Laboratory data

composition, source, elastic constant C11 [GPa]
"Fe (Im-3m, bcc α)", measured, 242
"Bi2Sr2CaCu2O8 (error above 10%, 298 K)", measured, 125.2
Cu (298 K), measured, 168.1
"KCl (Fm-3m, rocksalt)", measured, 39.89
Pr (dhcp), measured, 49.35
"PbSe (Fm-3m, rock salt, 195.8 K)", measured, 133.7
Ag0.9808Cd0.0192 (298 K), measured, 121.6
"C (Fd-3m, diamond, 298 K)", measured, 1077
"Cd (hexagonal, 298 K)", measured, 115.8
"KI (cubic, 300 K)", measured, 27.1
Mg2SiO4 (wadsleyite (β)), measured, 370.47
Nb (bcc), measured, 242
"NiS (paramagnetic metal phase, above the first-order transition)", measured, 200
Al2O3 (α), measured, 496
"Bi2ZnB2O7 (orthorhombic, 298 K)", measured, 170
"Ge (Fd-3m, diamond, adiabatic, 298 K)", measured, 128.53